PtSb2 has a 0.1 eV forbidden gap. The forbidden gap is 1.2 eV in RuSb2Te, against 0.2 eV in Sb2Os. E_g(Sn2SbSe2I3) = 1.22 eV.